As measured, C (diamond) is found to have a Debye temperature of 1860 K.

As measured, Na (from low-temperature heat capacity, calorimetric) is found to have a Debye temperature of 160 K.